Values from experiment

Q: What static permittivity has been measured for La5Ti3Al3O18 (ceramic, at 6.7 GHz)?
A: 34.4.

Q: What static permittivity has been measured for Al6Si2O13 (ceramic, mullite, at 1 MHz)?
A: 7.

Q: What static permittivity has been measured for CdSe (along c, 300 K)?
A: 10.16.

Task: give the experimental result for NiO (bulk).
Answer: static permittivity 11.9

Task: give the experimental result for LiNbO3 (along Y).
Answer: static permittivity 85

Task: give the experimental result for CdSe (hexagonal (6mm), clamped, along c).
Answer: static permittivity 10.2

Q: What static permittivity has been measured for SiO2 (quartz, X-cut, along a, 293 K)?
A: 4.5.

Task: give the experimental result for BaTiO3 (tetragonal perovskite, single-domain, constant stress, along c, 298 K).
Answer: static permittivity 160

Task: give the experimental result for NH4H2PO4 (in the basal plane).
Answer: static permittivity 58

Task: give the experimental result for Pb(Mg0.22667Nb0.45333Ti0.32)O3 (film, thin film, at 1 kHz, along [001]).
Answer: static permittivity 1300

Q: What static permittivity has been measured for Ta2O5 (film, anodized film, typical value)?
A: 27.

Task: give the experimental result for ZnSe (F-43m, zincblende, clamped).
Answer: static permittivity 9.1

Task: give the experimental result for Pb0.99Bi0.01ZrO3 (ceramic).
Answer: static permittivity 110

Task: give the experimental result for BaTiO3 (film, electron-beam evaporated above 600 C, 0.46 um thick).
Answer: static permittivity 820

Task: give the experimental result for AlF3.
Answer: static permittivity 6

Q: What static permittivity has been measured for H2O (hexagonal ice, 268 K)?
A: 100.

Q: What static permittivity has been measured for AlAs (cubic)?
A: 10.9.

Task: give the experimental result for NiWO4 (tensor component 33, 5-500 kHz, along c, 298 K).
Answer: static permittivity 19.7

Q: What static permittivity has been measured for Ag0.8In1.2Te2.2 (298 K)?
A: 16.9.

Task: give the experimental result for SiO2 (amorphous, fused silica, at 1 MHz, fused quartz, 298 K).
Answer: static permittivity 3.78

Q: What static permittivity has been measured for ZrTiO4 (ceramic, alpha-PbO2 type, at 8.3 GHz)?
A: 42.4.

Task: give the experimental result for BN (film, deposited on Mo at 1400 C, 298 to 523 K).
Answer: static permittivity 4.4

Q: What static permittivity has been measured for HIO3 (orthorhombic, free (constant stress), along c)?
A: 6.9.

Q: What static permittivity has been measured for BaBiFe11O19 (ceramic, real part at 2.45 GHz, sintered 1 h at 1100 C)?
A: 8.54.

Q: What static permittivity has been measured for SiO2 (α-quartz, constant stress, along c, 298 K)?
A: 4.68.

Task: give the experimental result for BaTiO3 (at 1 kHz).
Answer: static permittivity 1500

Task: give the experimental result for AlN (P63mc, wurtzite, at 8.5 GHz, 298 K).
Answer: static permittivity 8.15

Q: What static permittivity has been measured for ZrTiO4 (ceramic, microwave frequency, sintered at 1600 C)?
A: 42.

Task: give the experimental result for PbHfO3 (perovskite).
Answer: static permittivity 100

Task: give the experimental result for Ca0.12Sm0.12Li0.35Nd0.35TiO3 (ceramic, at microwave frequency).
Answer: static permittivity 106

Q: What static permittivity has been measured for C (diamond, 298 K)?
A: 5.6.

Task: give the experimental result for MgZn2(VO4)2 (ceramic, microwave frequency).
Answer: static permittivity 8.1